Reported measurements

[experimental] DyCo2Si2: Curie-Weiss temperature = -27 K